- RhP2 (P21/c, arsenopyrite, 298 K): density (experimental) 6.053 g/cm³
- UB12 (fcc): density (experimental) 5.82 g/cm³
- Lu2Si2O7 (C2/m, thortveitite, Ce-doped): density (experimental) 6.23 g/cm³
- K2LaCl5 (Ce-doped): density (experimental) 2.89 g/cm³
- Ca2B6O11(H2O)5 (colemanite): density (experimental) 2.4 g/cm³
- K0.611Tl0.389Al(SO4)2(H2O)12 (298 K): density (experimental) 1.985 g/cm³
- CoAl2O4 (cubic): density (experimental) 4.5 g/cm³
- Al2Si2O5(OH)4 (298 K): density (experimental) 2.59 g/cm³
- BeB12 (powder, tetragonal, filled boron-I type): density (experimental) 2.36 g/cm³
- RhBiTe (pyrite-type derivative, 298 K): density (experimental) 10.61 g/cm³
- Mn2GeO4 (Pbam, high-pressure form, orthorhombic, X-ray density): density (experimental) 5.69 g/cm³
- BaCl2(H2O): density (experimental) 3.28 g/cm³
- LiAl(SiO3)2 (spodumene, mean specific gravity of gem material): density (experimental) 3.18 g/cm³
- CaTiSiO5 (sphene, 298 K): density (experimental) 3.525 g/cm³
- Al2O3 (corundum): density (experimental) 4.05 g/cm³
- Ta2C (β, hexagonal, X-ray density): density (experimental) 15.05 g/cm³